The bandgap in osmium sesquisilicide (Os₂Si₃) amounts to around 2.3 eV. NpOs₂ is a metal, with no bandgap. IrOsY is a metal, with no bandgap. The bandgap in osmium diphosphide amounts to approximately 1.2 eV.